composition, source, bond length [Å]
"KAlSi3O8 (sanidine, mean over 9 oxygen neighbours, for K-O)", measured, 3
"Li (P63/mmc, A3 (hcp), shorter of two sets of six neighbours, for Li-Li, 78 K)", measured, 3.1
"SrPdF4 (I4/mcm, KBrF4 type, for Pd-F)", measured, 2
GdFe2 (for Fe-Fe), measured, 2.6
"P (Hittorf (violet), monoclinic, mean, for P-P)", measured, 2.2
"SiO2 (P41212, α-cristobalite, mean, for Si-O)", measured, 1.6
"CsMgCl3 (mean metal-anion distance, for Mg-Cl)", measured, 2.5
"BaFe12O19 (P63/mmc, magnetoplumbite, tetrahedral Fe(3)-O(2), for Fe-O)", measured, 1.9